Values from experiment

Measurements on RbReO4 yield a unit cell of a = 5.815 Å, c = 13.193 Å. Measurements on Cs2PbCl6 (Fm-3m, K2PtCl6 type (J1_1)) yield a unit cell of a = 10.44 Å.